Experimental results

formula	activation energy of diffusion (measured) [kJ/mol]
Mo0.817W0.183 (chemical interdiffusion, composition converted from wt%, for W, 2273 to 2773 K)	458.9
Fe0.98Zn0.02 (α, chemical diffusion, paramagnetic region, for Zn, 1072 to 1169 K)	256.2
Fe (α, dilute, below 1800 K, for Co)	226
MgO (for Ni, 1773 to 1973 K)	155.3
Cu3Sn (for Cu)	78.8
Ag (for Ag)	193
Cu0.818Ni0.182 (polycrystal, for Zn, 1068 to 1278 K)	214.8
Ni (for H, 373 to 623 K)	40.64
Nb0.15Ti0.85 (polycrystal, for Fe, 1123 to 1573 K)	146.5
C (graphite, for C, 2270 to 2620 K)	680
Fe0.9V0.1 (α, chemical interdiffusion, for V, 1223 to 1523 K)	224
Al2O3 (ceramic, tritium, for H, 873 to 1273 K)	183.08
Cu (vacancy mechanism, for Ni)	243
Fe (Im-3m, ferrite (bcc), for Fe)	256.7
Al0.965Zn0.035 (interdiffusion, for Zn, 723 to 881 K)	121
Ni0.738Co0.262 (57Co tracer, for Co, 853 to 1253 K)	261.7
Cu (for Al)	196.8
W (second of two exponential terms, for W, 1705 to 3409 K)	666
Y (P63/mmc, hcp, for C)	123
CdS (for Cu, 670 to 1020 K)	73.4
Fe0.8959Si0.1041 (α, chemical interdiffusion, for Si, 1173 to 1373 K)	212.1
Mo (Im-3m, bcc, for Mo, 2428 to 2813 K)	460
Al0.9980Si0.0020 (polycrystal, for Zn, 673 to 837 K)	119.8
W (for Y, 1473 to 1873 K)	285